Laboratory data

## RhTe2 (CdX2 type (layered), for Rh-Te)
Measured results
bond length: 2.636 Å

## Sn (β, tetragonal, for Sn-Sn, 298 K)
Measured results
bond length: 3.022 Å